As measured, SbOF (M, shortest Sb(III)-O distance, for Sb-O) is found to have a bond length of 1.987 Å.
As measured, Sn4As3 (R-3m, laitakarite type, within Sn double layer, for Sn-Sn) is found to have a bond length of 3.24 Å.
As measured, Ne (Fm-3m, fcc, extrapolated to 0 K and zero pressure, for Ne-Ne, 0 K) is found to have a bond length of 3.13 Å.
As measured, BN (hexagonal, for B-N, 293 K) is found to have a bond length of 1.446 Å.
As measured, K2CuCl3 (shortest of three distances, for Cu-Cl) is found to have a bond length of 2.31 Å.
As measured, PdS2 (PdS2 type, four nearest coplanar S, for Pd-S) is found to have a bond length of 2.3 Å.
As measured, NbO2 (I41/a, low-temperature tetragonal, shortest Nb-O distance, for Nb-O) is found to have a bond length of 1.93 Å.
As measured, GdMo6S8 (R-3, rhombohedral, shortest intracluster distance, within Mo3 triangle, for Mo-Mo) is found to have a bond length of 2.66 Å.
Zr (P63/mmc, hcp, for Zr-Zr) was studied experimentally, and its bond length equals 3.19 Å.
Ca (γ, bcc, for Ca-Ca, 770 K) was studied experimentally, and its bond length equals 3.87 Å.
Al2SiO5 (P-1, kyanite, mean, octahedral Al2 site, for Al-O) was studied experimentally, and its bond length equals 1.913 Å.
Cu(H2O)4TiF6 (P21/c, longest of three inequivalent Ti-F distances, for Ti-F) was studied experimentally, and its bond length equals 1.88 Å.